IrCr₃ has no band gap: it is a metal.

Rb₂Cr₃As₃ is a metal, with no band gap.

How wide is the band gap in SrCrO₄? It's around 2.44 eV.

For Cr₃B₂, the band gap is zero.